Reported measurements

| compound | core-level binding energy [eV], measured |
|---|---|
| TeO2 (film, O 1s, sputter-cleaned, for O) | 530.2 |
| Cs (M3, for Cs) | 998 |
| NaAlSi3O8 (albite, 1s, referenced to Si 2p at 102.0 eV, for O) | 531 |
| Si (2p, bulk component, Si(001) substrate under about 1 nm BaF2, for Si) | 99.01 |